Experimental results

Al (lattice diffusion, for Mn) by measurement -> activation energy of diffusion 2.2 eV
Cu (annealed, for Sn) by measurement -> activation energy of diffusion 1.7346 eV